## PbCl2 (PbCl2 structure)
Measured results
melting point: 498 °C

## Au (Fm-3m, fcc)
Measured results
melting point: 1063 °C

## SeF4
Measured results
melting point: -13.2 °C

## IF5
Measured results
melting point: 8.5 °C